Experimental results

- Al (film, at 650 nm, freshly evaporated opaque coating): reflectance (lab-measured) 87 %
- CuTe (Pmmn, at 400 nm, vulcanite, R2, higher-reflectance polarisation): reflectance (lab-measured) 31 %
- Pb (Fm-3m, at 400 nm, fcc, polished section, native lead): reflectance (lab-measured) 46 %
- W (at 589 nm, largest of several measurements, 300 K): reflectance (lab-measured) 51 %
- UO2 (at 515 nm, uraninite, natural mineral, may contain some Th, Pb and rare earths): reflectance (lab-measured) 17 %
- FeS2 (Pa-3, at 580 nm, pyrite): reflectance (lab-measured) 55 %
- AgBi3S5 (C2/m, at 700 nm, pavonite, R2, higher of two polarised values): reflectance (lab-measured) 46 %
- FeAs2 (Pnnm, at 640 nm, loellingite, R1, polarised, natural mineral): reflectance (lab-measured) 54 %
- Ag (at 235 nm): reflectance (lab-measured) 20 %
- C (at 640 nm, graphite, R1, minimum for polarised light): reflectance (lab-measured) 7.6 %
- Bi (at 546 nm, trigonal, R1, lower of two polarised values, in air): reflectance (lab-measured) 60 %
- Pd3Sb (at 580 nm, stibiopalladinite): reflectance (lab-measured) 55 %
- Cu (film, at 617 nm): reflectance (lab-measured) 90 %
- Pb2Ag3Sb3S8 (at 480 nm, diaphorite): reflectance (lab-measured) 44 %
- Cu (film, at 600 nm, normal incidence, mirror coating): reflectance (lab-measured) 93 %
- Ir (at 660 nm): reflectance (lab-measured) 74 %
- Au (film, at 5000 nm, evaporated): reflectance (lab-measured) 98 %
- Te (at 400 nm, tellurium, R1 of bireflectance pair, polished section): reflectance (lab-measured) 58 %
- Be (at 1590 nm, 298 K): reflectance (lab-measured) 78 %
- AgFe2S3 (at 546 nm, sternbergite, R1, minimum polarisation direction, in air): reflectance (lab-measured) 24 %
- Rh (at 10000 nm): reflectance (lab-measured) 95 %
- Fe1.5Cr0.2 (Pm-3m, at 440 nm, chromferide): reflectance (lab-measured) 50 %
- PbSnS2 (Pnma, at 700 nm, teallite, R1, polished section): reflectance (lab-measured) 40 %
- AgFe2S3 (Pmmn, at 700 nm, argentopyrite, R2, higher reflectance of anisotropic section): reflectance (lab-measured) 38 %
- Ag (at 316 nm, minimum of reflectance): reflectance (lab-measured) 4.2 %
- Cu3Se2 (at 546 nm, umangite, Re' (extraordinary, section not necessarily parallel to c), in air, polished section): reflectance (lab-measured) 16 %
- SrTiO3 (at 589 nm, cubic): reflectance (lab-measured) 17 %
- Pb6Sn2FeSb2S14 (at 656 nm, potosiite, R1, minimum of bireflectance): reflectance (lab-measured) 34 %
- Ba (at 4000 nm, smooth surface, 298 K): reflectance (lab-measured) 71 %
- Cr (at 650 nm): reflectance (lab-measured) 59 %
- Ag2Te (P21/c, at 400 nm, hessite, R1 polarisation): reflectance (lab-measured) 42 %
- Ta (at 7000 nm, approximate): reflectance (lab-measured) 94 %